| composition | activation energy of diffusion [kJ/mol], measured |
|---|---|
| MgO (for Mn, 1573 to 1973 K) | 116.79 |
| Zr (α, for O) | 213.53 |
| Ag (for S, 873 to 1173 K) | 168 |
| Al0.9610Cu0.0186Zn0.0204 (polycrystal, for Zn, 779 to 844 K) | 120.2 |
| Fe78B13Si9 (amorphous, cathodic charging at 100 A/m2, for H) | 37.6 |
| ZnS (for Zn, 1223 to 1303 K) | 314 |
| Sn (for Cd, along c, 463 to 498 K) | 118.1 |
| Mo0.06U0.94 (γ, chemical interdiffusion, for Mo) | 221.9 |
| Fe (α, volume self-diffusion, for Fe) | 251 |
| ZrSiO4 (I41/amd, zircon, 3He, implanted, for He, along c) | 148 |